Researchers measured Sc2O3 (film, at 550 nm, evaporated film) and found that its refractive index is 1.89.